Band gap
- CeNi: 0 eV
- CeRu₄As₁₂: 0.1 eV
- CePt₄Ge₁₂: 0 eV
- Ce₃In: 0 eV